{"formula": "Rb2Cr2O7 (at 589 nm, greatest principal value)", "source": "experimental", "refractive index": 1.8}